{"formula": "LiFe5O8 (P4332, α, inverse spinel, heated in 1 atm O2 at 850 C, trace alpha-Fe2O3)", "source": "measured", "unit cell": "a = 8.346 Å"}
{"formula": "LaS (fcc)", "source": "measured", "unit cell": "a = 5.852 Å"}